Measured properties

As measured, (NH4)2SO4 (298 K) is found to have a density of 1.76 g/cm³.

Al2SiO5 (Pnma, sillimanite, specific gravity of natural mineral) was studied experimentally, and its density equals 3.23 g/cm³.

As measured, CuErPbSe3 (orthorhombic) is found to have a density of 7.884 g/cm³.

Ba2(AlO2)4(SiO2)6(H2O)8 (edingtonite) was studied experimentally, and its density equals 2.777 g/cm³.